Lu2PbSe4 (orthorhombic) by measurement -> unit cell a = 12.47 Å, b = 4.03 Å, c = 14.73 Å
OsSi (cubic) by measurement -> unit cell a = 4.73 Å
CoSi (cP8) by measurement -> unit cell a = 4.45 Å
ZnCo1.5Te0.5O4 (Fd-3m, spinel) by measurement -> unit cell a = 8.55 Å
Pb10(AsO4)6(OH)2 (P63/m, apatite) by measurement -> unit cell a = 10.15 Å, c = 7.51 Å
Mn (γ, tetragonal, face-centred cell, Z = 4) by measurement -> unit cell a = 3.77 Å
Na8Mn2(Ge2Se6)2 (monoclinic, 220 K) by measurement -> unit cell a = 7.73 Å, b = 11.94 Å, c = 7.08 Å
Nb4Co2C (Fd-3m, eta (filled Ti2Ni type)) by measurement -> unit cell a = 11.63 Å
SrO2 (I4/mmm, tetragonal CaC2 type) by measurement -> unit cell a = 3.57 Å, c = 6.62 Å
Fe0.481Pd0.519 (P4/mmm, CuAu (L1_0) type, ordered) by measurement -> unit cell a = 3.86 Å, c = 3.73 Å
NiSe (P63/mmc, powder, NiAs type, 293 K) by measurement -> unit cell a = 3.66 Å, c = 5.36 Å
USnRh (P-62m, Fe2P type) by measurement -> unit cell a = 7.37 Å, c = 3.99 Å